Task: give the experimental result for W (Pm-3n, A15, 293 K).
Answer: density 18.97 g/cm³

Q: What density has been measured for FeCO3?
A: 3.85 g/cm³.

Task: give the experimental result for SnO2 (P42/mnm, rutile).
Answer: density 6.85 g/cm³

Q: What density has been measured for GdVO3 (perovskite, from unit-cell volume)?
A: 7.41 g/cm³.

Task: give the experimental result for MgSO4(H2O)6 (C2/c, hexahydrite).
Answer: density 1.76 g/cm³

Task: give the experimental result for Ca3MgAl4O10.
Answer: density 2.96 g/cm³

Q: What density has been measured for K6HgSe4 (hexagonal)?
A: 3.404 g/cm³.

Task: give the experimental result for CaWO4 (scheelite, tetragonal, given as specific gravity).
Answer: density 6.1 g/cm³

Task: give the experimental result for Sr0.5Zr2(PO4)3 (R-3, ceramic, X-ray density).
Answer: density 3.33 g/cm³

Task: give the experimental result for Ca3Fe2Si3O12 (demantoid garnet).
Answer: density 3.801 g/cm³

Task: give the experimental result for Fe2O3 (R-3c, hematite, from specific gravity).
Answer: density 5.26 g/cm³

Q: What density has been measured for MgSO4(H2O)7 (epsomite, specific gravity of mineral)?
A: 1.7 g/cm³.

Task: give the experimental result for Zn5(CO3)2(OH)6 (C2/m, hydrozincite, calculated from unit cell).
Answer: density 3.97 g/cm³

Task: give the experimental result for In2Te3 (623 K).
Answer: density 5.83 g/cm³

Q: What density has been measured for SiO2 (α-quartz, natural quartz, 293 K)?
A: 2.6487 g/cm³.

Task: give the experimental result for Ar (solid).
Answer: density 1.77 g/cm³

Task: give the experimental result for CaEr2Te4 (CaHo2Se4 type, rhombohedral).
Answer: density 6.22 g/cm³

Task: give the experimental result for NaBF4 (Cmcm, ferruccite).
Answer: density 2.496 g/cm³

Task: give the experimental result for Pb0.92Mn0.08Te (Fm-3m, NaCl type).
Answer: density 8.08 g/cm³

Q: What density has been measured for Ho2S3 (δ)?
A: 6.06 g/cm³.

Task: give the experimental result for LaCl3 (hexagonal, 293 K).
Answer: density 3.842 g/cm³

Q: What density has been measured for BaF2 (cubic)?
A: 4.78 g/cm³.

Q: What density has been measured for CsMnCl3(H2O)2 (Pcca)?
A: 2.89 g/cm³.

Task: give the experimental result for NaCl (Fm-3m, NaCl type, 293 K).
Answer: density 2.167 g/cm³